Reported measurements

formula	melting point (measured) [°C]
BaWO4	1430
Mg2Cu	580
Ti2O3	1900
Na2SO4(H2O)10 (Glauber's salt, incongruent)	32
Ga2Pu	1262
NH4SCN	146
WC (P-6m2, WC type)	2720
Bi	269
NaNbO3	1365
S (α, heated quickly, before transforming to β)	112.8
Ge2As2Te5 (incongruent)	410
K3Cd2F7 (incongruent)	728
K2NbCl4 (β)	695
Pb3As4S9 (baumhauerite, incongruent)	458
GaPO4	1650
Al2O3 (R-3c, ceramic, α (corundum), about 99% pure)	2050
SiO2 (cristobalite)	1723
Ag1.9Te (high Ag1.9Te, incongruent)	460
LiYF4 (incongruent)	819
Al23O27N5 (ceramic, γ-AlON)	2140
Na5V12O32 (gamma sodium vanadyl vanadate)	577
Na2S(H2O)5	83
SiO2 (β-quartz)	1550
HF (solid)	-83.8